Experiment gives GaAs (1e+16 carriers per cm³, low field, doping density 1e16 cm-3, 300 K) a hole mobility of 330 cm²/(V s).
Experiment gives CdTe (film, 2.8e+18 carriers per cm³, p-type, Sb-doped, epitaxial, Hall, 300 K) a hole mobility of 81 cm²/(V s).
Experiment gives InSb (3e+17 carriers per cm³, p-type, Mn or Ge doped, at 10 T, Hall, 77 K) a hole mobility of 500 cm²/(V s).
Experiment gives ZnSb (orthorhombic) a hole mobility of 700 cm²/(V s).
Experiment gives Ru0.5Pd0.5Sb3 (Im-3, 1e+20 carriers per cm³, skutterudite, p-type, 298 K) a hole mobility of 53 cm²/(V s).
Experiment gives InSb (298 K) a hole mobility of 800 cm²/(V s).
Experiment gives GaN (film, 3.1e+17 carriers per cm³, p-type, Mg-doped, on sapphire, 298 K) a hole mobility of 8 cm²/(V s).
Experiments find that Hg0.79Cd0.21Te (film, 1.5e+15 carriers per cm³, p-type as-grown MBE layer, (111)B orientation, Hall, 23 K) has a hole mobility of 1600 cm²/(V s).
Experiments find that GaAs (pure material, approximate guide value, 300 K) has a hole mobility of 400 cm²/(V s).
Experiments find that C (Fd-3m, diamond, boron-doped, maximum value, approximate, 298 K) has a hole mobility of 2000 cm²/(V s).
Experiment gives Sb2Te3 (R-3m, film, 2.1e+19 carriers per cm³, p-type, 98 nm thick epitaxial film, in the basal plane, Hall, 298 K) a hole mobility of 271 cm²/(V s).
Experiment gives CdTe (space-charge-limited mode, drift, 298 K) a hole mobility of 70 cm²/(V s).
Experiment gives Cu2O (average, approximate, 170 K) a hole mobility of 200 cm²/(V s).
Experiments find that BP (298 K) has a hole mobility of 110 cm²/(V s).
Experiments find that Na0.5CoO2 (300 K) has a hole mobility of 13 cm²/(V s).
Experiments find that AlSb (F-43m, zincblende, 300 K) has a hole mobility of 300 cm²/(V s).